{"formula": "Mo (298 K)", "source": "experimental", "standard entropy [cal/(mol K)]": 6.83}
{"formula": "FeSe2 (ferroselite, 298 K)", "source": "experimental", "standard entropy [cal/(mol K)]": 20.76}
{"formula": "PdTe2 (P-3m1, CdI2 type, 298.15 K)", "source": "experimental", "standard entropy [cal/(mol K)]": 30.25}
{"formula": "As2S3 (orpiment, 298 K)", "source": "experimental", "standard entropy [cal/(mol K)]": 39.05}
{"formula": "MnSb (298 K)", "source": "experimental", "standard entropy [cal/(mol K)]": 22.1}
{"formula": "AlP (298 K)", "source": "experimental", "standard entropy [cal/(mol K)]": 11.3}
{"formula": "Pr (298 K)", "source": "experimental", "standard entropy [cal/(mol K)]": 17.7}
{"formula": "MnS2 (pyrite, 298 K)", "source": "experimental", "standard entropy [cal/(mol K)]": 23.88}
{"formula": "Fe0.947O (298 K)", "source": "experimental", "standard entropy [cal/(mol K)]": 13.76}
{"formula": "Ca (298 K)", "source": "experimental", "standard entropy [cal/(mol K)]": 9.9}
{"formula": "CaI2 (298 K)", "source": "experimental", "standard entropy [cal/(mol K)]": 34.72}
{"formula": "CdSb (orthorhombic, 298 K)", "source": "experimental", "standard entropy [cal/(mol K)]": 22.85}